composition & method & unit cell \\
\hline
NaSr4(BO3)3 (Ia-3d, powder) & experiment & a = 15.146 Å \\